{"formula": "NH4Cl (Pm-3m, B2 (CsCl type), phase stable below 457 K)", "source": "experimental", "unit cell": "a = 3.87 Å"}
{"formula": "Fe0.87Mg0.14Mn0.02Cr1.58Al0.26V0.03Ti0.07O4 (polycrystal, CaFe2O4 type, natural shocked meteorite grain)", "source": "experimental", "unit cell": "a = 8.954 Å, b = 2.986 Å, c = 9.891 Å"}
{"formula": "AuCu (tetragonal)", "source": "experimental", "unit cell": "a = 3.99 Å"}
{"formula": "NbVO5 (powder, orthorhombic)", "source": "experimental", "unit cell": "a = 11.845 Å, b = 5.513 Å, c = 6.921 Å"}
{"formula": "Ni10P3Sn5 (T3, triclinic Ni10P3Sn5 type)", "source": "experimental", "unit cell": "c = 10.086 Å"}
{"formula": "(ZrO2)0.811(Y2O3)0.090(MnO1.33)0.099 (Fm-3m, ceramic, cubic fluorite type, 9.9 mol% MnO1.33 added to 9:1 ZrO2-Y2O3)", "source": "experimental", "unit cell": "a = 5.119 Å"}
{"formula": "Ti0.348Fe0.652 (P63/mmc, C14 (MgZn2 type), 298 K)", "source": "experimental", "unit cell": "a = 4.804 Å, c = 7.849 Å"}
{"formula": "Ag2CdGeS4 (orthorhombic, Pmn2_1)", "source": "experimental", "unit cell": "c = 6.593 Å"}